Reported measurements

Task: give the experimental result for NaBr (293 K).
Answer: elastic constant C11 38.7 GPa

Task: give the experimental result for Al (Fm-3m, fcc, 300 K).
Answer: elastic constant C11 106.43 GPa

Q: What elastic constant C11 has been measured for Ge (Fd-3m, diamond)?
A: 131.12 GPa.

Task: give the experimental result for MgO(Al2O3)3.5 (spinel, 298 K).
Answer: elastic constant C11 312 GPa

Q: What elastic constant C11 has been measured for Mn0.45Zn0.50Fe2.05O4 (298 K)?
A: 234 GPa.

Task: give the experimental result for CuCl (cubic).
Answer: elastic constant C11 45.5 GPa

Task: give the experimental result for Ge (diamond).
Answer: elastic constant C11 129.2 GPa

Task: give the experimental result for Pd (fcc).
Answer: elastic constant C11 234.1 GPa

Task: give the experimental result for Mo3Si.
Answer: elastic constant C11 505 GPa

Task: give the experimental result for Fe (Im-3m, bcc, 573 K).
Answer: elastic constant C11 214.2 GPa

Q: What elastic constant C11 has been measured for UO2 (fluorite, 298 K)?
A: 390 GPa.

Q: What elastic constant C11 has been measured for CsF (Fm-3m, NaCl structure, adiabatic, 298 K)?
A: 44.06 GPa.